Task: give the experimental result for Ge0.50Te0.50 (amorphous, film, mean value, as-sputtered, for Te).
Answer: quadrupole splitting 6.2 mm/s

Q: What quadrupole splitting has been measured for FeCrO3 (α (haematite), sextet, printed negative, for Fe, 300 K)?
A: 0.23 mm/s.

Task: give the experimental result for CaMg0.2Fe0.8Si2O6 (hedenbergite, Fe2+, natural clinopyroxene, for Fe, 300 K).
Answer: quadrupole splitting 2.2 mm/s

Q: What quadrupole splitting has been measured for K3FeF6 (for Fe, 298 K)?
A: 0.38 mm/s.